Measured properties

Fe (film, initial heat, low coverage, evaporated film, for CO) was studied experimentally, and its heat of adsorption equals 46 kcal/mol.